RbMgF3 (BaTiO3 type) by measurement -> melting point 1143 K